Reported measurements

As measured, TiC (film, (220) texture, coating) is found to have a Knoop hardness of 3000 kgf/mm².
As measured, CaCO3 (R-3c, (001) face, calcite) is found to have a Knoop hardness of 177 kgf/mm².
As measured, B12C3 (boron carbide type, 100 g load) is found to have a Knoop hardness of 2800 kgf/mm².
TiC (film, approximate, CVD diffused case on steel) was studied experimentally, and its Knoop hardness equals 2200 kgf/mm².
Al2O3 (R-3c, α, approximate, 100 g load) was studied experimentally, and its Knoop hardness equals 2000 kgf/mm².
AgCl0.25Br0.75 was studied experimentally, and its Knoop hardness equals 15 kgf/mm².
CaF2 (Fm-3m, (001) face, fluorite, along [100]) was studied experimentally, and its Knoop hardness equals 178 kgf/mm².
CdS (300 K) was studied experimentally, and its Knoop hardness equals 55 kgf/mm².
As measured, Cu (Fm-3m, (001) face, fcc, along [110]) is found to have a Knoop hardness of 34 kgf/mm².
Be (film, deposited at 350-425 C, 298 K) was studied experimentally, and its Knoop hardness equals 240 kgf/mm².
Ag (load 500 g and over) was studied experimentally, and its Knoop hardness equals 60 kgf/mm².
As measured, Ge is found to have a Knoop hardness of 700 kgf/mm².
As measured, WC (P-6m2, (10-10) face, WC-type (Bh), prism plane, maximum over indenter direction, along perpendicular to [0001], 298 K) is found to have a Knoop hardness of 2500 kgf/mm².
As measured, Al2O3 (ceramic, 2 kg load) is found to have a Knoop hardness of 1292 kgf/mm².
Mo2C ((2-1-10) face, 100 g load, long diagonal perpendicular to c, as-grown, 298 K) was studied experimentally, and its Knoop hardness equals 1560 kgf/mm².
BN (P63mc, wurtzite) was studied experimentally, and its Knoop hardness equals 3400 kgf/mm².
TlBr (500 g load, <110> and <100> directions) was studied experimentally, and its Knoop hardness equals 11.9 kgf/mm².
SiC (F-43m, β (zincblende), 298 K) was studied experimentally, and its Knoop hardness equals 3300 kgf/mm².
As measured, Al2O3 (R-3c, corundum, at 90 degrees to c axis, in the basal plane) is found to have a Knoop hardness of 1800 kgf/mm².
As measured, ZrO2 (100 g load) is found to have a Knoop hardness of 1200 kgf/mm².
Al2O3 ((11-20) face) was studied experimentally, and its Knoop hardness equals 2550 kgf/mm².
As measured, SiC is found to have a Knoop hardness of 2135 kgf/mm².
As measured, MgO (Fm-3m, (110) face, rocksalt, along [001]) is found to have a Knoop hardness of 420 kgf/mm².
C (diamond, approximate) was studied experimentally, and its Knoop hardness equals 7500 kgf/mm².
TaB2 (30 g load) was studied experimentally, and its Knoop hardness equals 2537 kgf/mm².
TaC (120 g load) was studied experimentally, and its Knoop hardness equals 1629 kgf/mm².
As measured, Ca5(PO4)3F (apatite, 0.1 kgf load) is found to have a Knoop hardness of 431 kgf/mm².
ZnS (multispectral grade) was studied experimentally, and its Knoop hardness equals 160 kgf/mm².
HfN (film, activated reactive evaporation coating on stainless steel, deposited at 550 C) was studied experimentally, and its Knoop hardness equals 2325 kgf/mm².
As measured, MgAl2O4 (Fd-3m, ceramic, spinel, 1000 g load, optical grade) is found to have a Knoop hardness of 1300 kgf/mm².
As measured, TlCl (500 g load, along [100]) is found to have a Knoop hardness of 12.8 kgf/mm².
InAs (F-43m, zincblende) was studied experimentally, and its Knoop hardness equals 430 kgf/mm².